Reported measurements

[measured] Si (2p3/2, for Si): core-level binding energy = 100 eV
[measured] Pb2P2S6 (5d3/2, C 1s at 285.0 eV, for Pb): core-level binding energy = 22.1 eV
[measured] As40Se45Sb15 (amorphous, film, Se 3d, as-prepared film, for Se): core-level binding energy = 54.24 eV
[measured] NaI (2p, for Na): core-level binding energy = 31.9 eV
[measured] C (graphite, 1s, for C): core-level binding energy = 284.5 eV
[measured] Ni30Au70 (4f7/2, for Au): core-level binding energy = 83.6 eV
[measured] V (L2, for V): core-level binding energy = 520 eV
[measured] Eu (5s1/2, for Eu): core-level binding energy = 37 eV
[measured] W (4s, for W): core-level binding energy = 593 eV
[measured] SiO2 (2p3/2, for Si): core-level binding energy = 103 eV
[measured] AlF3 (α, F 1s, for F): core-level binding energy = 687.8 eV
[measured] Mo (3s, for Mo): core-level binding energy = 504.9 eV
[measured] Pt (film, 4f7/2, for Pt): core-level binding energy = 71.5 eV
[measured] K2Cr2O7 (3p, for Cr): core-level binding energy = 48.7 eV
[measured] LaNi5 (P6/mmm, CaCu5 type, 2p3/2, relative to Fermi level, for Ni): core-level binding energy = 852.8 eV
[measured] NH4Cl (solid, 1s, for N): core-level binding energy = 401.7 eV
[measured] Ti (film, 2p3/2, metallic Ti0 component, for Ti, 298 K): core-level binding energy = 453.7 eV
[measured] Mn (3p, for Mn): core-level binding energy = 47.2 eV
[measured] Mg (2p, for Mg): core-level binding energy = 49.8 eV
[measured] Mn (3p3/2, relative to Fermi level, for Mn): core-level binding energy = 47.2 eV
[measured] BaO (1s, bulk oxide peak, oxide grown on metal, for O): core-level binding energy = 528 eV
[measured] Ge (3d, for Ge): core-level binding energy = 29.3 eV
[measured] Se (trigonal, Se 3p3/2, for Se): core-level binding energy = 161.3 eV
[measured] Tl (4f5/2, for Tl): core-level binding energy = 123 eV